Values from experiment

As measured, EuNi2Ge2 (for Eu) is found to have an effective paramagnetic moment of 7.7 μB.